Measured properties

Q: What linear thermal expansion coefficient has been measured for La2Zr2O7 (Fd-3m, pyrochlore, 293 to 1273 K)?
A: 9.1 10⁻⁶/K.